Measured properties

- FeS2 (Pa-3, pyrite, at STP): density (measured) 5.012 g/cm³
- MgTiO3: density (measured) 4 g/cm³
- La2S3: density (measured) 4.99 g/cm³
- UB2 (hexagonal, theoretical (X-ray) density): density (measured) 12.69 g/cm³
- Ca3Fe2(SiO4)3 (Ia-3d, andradite garnet, natural demantoid gem): density (measured) 3.84 g/cm³
- Ca5(AsO3OH)2(AsO4)2(H2O)9 (P21/c, guerinite): density (measured) 2.76 g/cm³
- Y2O3 (cubic): density (measured) 5.03 g/cm³
- SiO2 (P41212, low cristobalite, theoretical (X-ray) density): density (measured) 2.32 g/cm³